Measured properties

As measured, AlN (298 K) is found to have a heat capacity of 7.2 cal/(mol K).
As measured, Be is found to have a heat capacity of 3.5 cal/(mol K).